Values from experiment

composition, source, unit cell
"Cr1.2Pt2.8 (Pm-3m, Cu3Au type)", lab-measured, a = 3.866 Å
Ca3(PO4)2 (α), lab-measured, "a = 12.887 Å, b = 27.28 Å, c = 15.219 Å"